Laboratory data

P (black, variable, 298 K) was studied experimentally, and its density equals 2.7 g/cm³.
As measured, CaBr2 (given as specific gravity) is found to have a density of 3.353 g/cm³.
CuB2O4 (298 K) was studied experimentally, and its density equals 3.859 g/cm³.
K2(UO2)2(AsO4)2(H2O)6 (abernathyite, given as specific gravity) was studied experimentally, and its density equals 3.3 g/cm³.
Ca(OH)2 (specific gravity 60/60 F, 289 K) was studied experimentally, and its density equals 2.2 g/cm³.
PbS (300 K) was studied experimentally, and its density equals 7.596 g/cm³.
As measured, FeAsS (arsenopyrite, given as specific gravity) is found to have a density of 6.1 g/cm³.
As measured, NH4HSO4 is found to have a density of 1.788 g/cm³.
As measured, LaBr3 (given as specific gravity) is found to have a density of 5.07 g/cm³.
As measured, BeO (300 K) is found to have a density of 3.05 g/cm³.
As measured, CuN3 (I41/a) is found to have a density of 3.26 g/cm³.
PbCO3 (Pnma, cerussite) was studied experimentally, and its density equals 6.577 g/cm³.